- Ga2Te3 (optical reflection, 273 K): band gap (measured) 1.2 eV
- Cr2O3 (crystalline): band gap (measured) 3.3 eV
- CdSe (direct, 298 K): band gap (measured) 1.8 eV
- LaCrO3 (powder): band gap (measured) 3.2 eV